Reported measurements

compound	defect level above the valence band (experimental) [eV]
Si (hole trap, for Fe-O complex)	0.32
Si (double donor, interstitial, for Ti)	0.28
GaN (film, hole trap, acceptor, C on N site, MOCVD-grown, for C)	0.86
SiC (4H, (0/-) transition, at thermally oxidized (0001)/SiO2 interface, approximate, for carbon dangling bond)	1.2
CdTe (Fe2+ level, lattice relaxation included, for Fe)	0.35
Ge (substitutional Cu, acceptor, 0/-, p-type Ge, for Cu, 22 K)	0.037
Ge (donor, Au0/Au+, substitutional, for Au)	0.04
GaN (acceptor, approximate, from broad PL band assuming conduction band to acceptor recombination, for Hg)	0.4
Si (acceptor, thermal ionization energy, for In)	0.16
Ge (acceptor, for Ag, 300 K)	0.58
Si (donor, defect configuration uncertain, for Pd)	0.32
GaN (film, C on N site, 0/-1 transition, MOCVD p-type, for C)	0.88
ZnSe (acceptor, for Sb)	0.7
CdTe (acceptor, doubly charged (V_Cd 2-), for Cd vacancy)	0.24
ZnS (singly charged V_Zn-, acceptor, for Zn vacancy)	0.6
GaAs (F-43m, zincblende, acceptor, for Zn)	0.031
Ge (dopant ionization energy, extrinsic photoconductor, for Au)	0.138
Ge (double acceptor, second hole, for Zn)	0.09
CdTe (acceptor, first ionization, thermal ionization energy, for Cd vacancy)	0.1
Si (donor, (0/+), for interstitial C)	0.28
GaAs (hole trap, thermal emission activation energy, for Cr)	0.9
GaN (Ga site, approximate, for Cd)	0.53
CdSe (acceptor, first of two levels, for Cd vacancy)	0.6
GaAs (acceptor, for Mg)	0.03